When Ti (P63/mmc, α, hcp (Mg type), to ω-Ti, AlB2 type hP3, 298 K) is measured, the transition pressure is 2 GPa.
Researchers measured ZnF2 (P42/mnm, rutile, to CaF2 type, coordination 6 to 8) and found that its transition pressure is 8 GPa.
When Al (Fm-3m, fcc, to hcp, 297 K) is measured, the transition pressure is 217 GPa.
When CO2 (Pa-3, cubic Pa-3, to orthorhombic structure, 298 K) is measured, the transition pressure is 12 GPa.
Researchers measured RbBr (273 K) and found that its transition pressure is 0.5 GPa.
When YH3 (hcp, to fcc) is measured, the transition pressure is 12 GPa.
When GaN (hexagonal, to rock-salt structure) is measured, the transition pressure is 47 GPa.
Researchers measured Bi (II, to Bi III, 298 K) and found that its transition pressure is 2.7 GPa.
When Hg (α (hR1, α-Hg type), to β, tI2) is measured, the transition pressure is 3.7 GPa.
Researchers measured AsI3 (R-3, rhombohedral) and found that its transition pressure is 1.6 GPa.
When Cs (δ, to ε) is measured, the transition pressure is 72 GPa.
When CdSe (P63mc, wurtzite, to NaCl structure) is measured, the transition pressure is 2.5 GPa.